Values from experiment

When Er(OH)3 (hexagonal) is measured, the unit cell is c = 3.53 Å.
Researchers measured KGaSi3O8 (high sanidine, 298 K) and found that its unit cell is a = 8.669 Å, b = 13.099 Å, c = 7.214 Å.
When Cd3Cr2(SiO4)3 (Ia-3d, garnet) is measured, the unit cell is a = 11.999 Å.
When BaTiO3 (P4mm, ceramic, tetragonal perovskite, 298 K) is measured, the unit cell is a = 3.992 Å, c = 4.034 Å.